Laboratory data

formula	refractive index (experimental)
Fe2(SO4)3(H2O)9 (at 589 nm, paracoquimbite, along c)	1.6
C (diamond, approximate, visible light)	2.4
BeAl2O4 (at 589 nm, chrysoberyl, natural alexandrite, Burma, middle principal value)	1.7
SiO2 (C2/c, at 589 nm, coesite, middle principal value)	1.6
Mg1.86Fe0.14SiO4 (Pnma, at 589 nm, olivine, middle principal value)	1.7
Al2SiO4F2 (at 589 nm, topaz, white and blue gem topaz, greatest principal value)	1.6
H7NH4Ca2(PO4)4(H2O)2 (at 589 nm, greatest principal value)	1.6
Be2SiO4 (at 589 nm, phenakite, mean index)	1.7
Na4Al2Si6O17(H2O) (at 589 nm, ussingite, greatest principal value)	1.5
CaMn2O4 (at 589 nm, marokite, approximate, middle principal value)	2.4
H2O (P63/mmc, at 700 nm, ice Ih, 233 K)	1.3
Ta2O5 (film, for wavelengths 1000-2000 nm)	2.1
NH4H2PO4 (at 1152.28 nm, relative to air, in the basal plane, 298 K)	1.5
ZnS (at 10600 nm)	2.2
K2Ni(SO4)2(H2O)6 (at 656 nm, greatest principal value)	1.5
Na2ZrSiO5 (at 589 nm, orthorhombic, greatest principal value)	1.8
BaVO(SiO3)2 (Ama2, at 589 nm, suzukiite, natural, contains about 3.2% SrO, middle principal value)	1.7
LiB3O5 (at 1060 nm, least principal value, 298 K)	1.6
Te (at 4300 nm, along c)	6.4
Na3(SO4)(NO3)(H2O) (at 589 nm, darapskite, single listed index)	1.5
Al2O3 (at 589 nm, corundum, sapphire, least principal value)	1.8
LiAlSiO4 (at 589 nm, hexagonal scalenohedral, along c)	1.6
KH2PO4 (at 589 nm, tetragonal, greatest principal value)	1.5
Ag2CO3(NH3)4(H2O) (at 589 nm, least principal value)	1.7